Experimental results

According to lab measurements, Tl (4d5/2, for Tl) has a core-level binding energy of 385 eV.

In the laboratory, Co3O4 (film, spinel, 2p3/2, Co3+ component from peak deconvolution, for Co) shows a core-level binding energy of 779.6 eV.

In the laboratory, C3N4 (powder, graphitic, C 1s, sp2-bonded C, nanosheet powder, adventitious C 1s at 284.8 eV, for C) shows a core-level binding energy of 288.3 eV.

In the laboratory, WO3 (1s, C 1s set at 284.9 eV, for O) shows a core-level binding energy of 530.4 eV.

In the laboratory, ScB2 (B 1s, referenced to C 1s at 285.0 eV, for B) shows a core-level binding energy of 187 eV.

According to lab measurements, Si (2p, C 1s at 285.0 eV, wafer under adsorbed urease layer, for Si) has a core-level binding energy of 99 eV.

In the laboratory, In2O3 (amorphous, film, Sn 3d5/2, 5 wt% Sn-doped, deposited at room temperature, C 1s reference 285.0 eV, for Sn) shows a core-level binding energy of 486.6 eV.

According to lab measurements, Fe3O4 (powder, Fe 2p3/2, hydrothermally formed, surface rich in Fe2+, for Fe) has a core-level binding energy of 710.6 eV.

According to lab measurements, C3N4 (powder, graphitic (g-C3N4), 1s, N-C=N carbon; adventitious C 1s at 284.6 eV, for C) has a core-level binding energy of 287.7 eV.

According to lab measurements, SiO2 (film, Si 2p, plasma CVD film from TEOS at 250 C, C 1s reference 285.0 eV, for Si) has a core-level binding energy of 103.7 eV.

According to lab measurements, BN (P63/mmc, hexagonal, N 1s, relative to Fermi level, for N) has a core-level binding energy of 398.3 eV.

According to lab measurements, C (film, graphene, C 1s, sp2 C-C component, defective multilayer graphene on Si(100), for C) has a core-level binding energy of 284.2 eV.

In the laboratory, Ni0.5Mg0.5Fe2O4 (Fd-3m, powder, spinel, Mg 1s, octahedral component, nanocrystalline powder, for Mg) shows a core-level binding energy of 1304.2 eV.

According to lab measurements, SnF2 (3d3/2, C 1s read at 285.8 eV, for Sn) has a core-level binding energy of 495.7 eV.

In the laboratory, CuAu3 (4f5/2, for Au) shows a core-level binding energy of 87.2 eV.

According to lab measurements, MgO (2p, relative to vacuum, charging corrected, for Mg) has a core-level binding energy of 54.1 eV.